Experiments find that Eu0.32La0.02Co4Sb12 (Im-3, polycrystal, skutterudite) has a unit cell of a = 9.07 Å.
Experiments find that CaF2 (Fm-3m, powder, CaF2 type, 304 K) has a unit cell of a = 5.465 Å.
Experiment gives BaAl2Si6O16(H2O)5 (Ba analog of brewsterite, natural, Italy, slightly impure) a unit cell of a = 6.79 Å, b = 17.581 Å, c = 7.735 Å.
Experiments find that ZnO (Fm-3m, rocksalt, high-pressure phase, zero-pressure cell) has a unit cell of a = 4.275 Å.
Experiments find that Sm(OH)3 (P63/m, hexagonal) has a unit cell of a = 6.36 Å, c = 3.66 Å.
Experiment gives Co0.4Ni1.6VO4 (Fd-3m, spinel) a unit cell of a = 8.36 Å.
Experiment gives ZnSb2O6 (P42/mnm, ordoñezite) a unit cell of a = 4.67 Å, c = 9.24 Å.
Experiment gives Pr6WO12 (cubic) a unit cell of a = 11 Å.
Experiment gives Eu (bcc) a unit cell of a = 4.61 Å.
Experiment gives CaVO3 (perovskite, cubic or pseudocubic perovskite cell) a unit cell of a = 3.76 Å.
Experiment gives SrW0.5Ni0.5O3 (tetragonal perovskite, cell of 4 formula units) a unit cell of a = 5.575 Å, c = 7.918 Å.
Experiment gives Cs3Gd2Br9 (R-3c, powder, Cs3Tl2Cl9 type) a unit cell of a = 13.721 Å, c = 19.39 Å.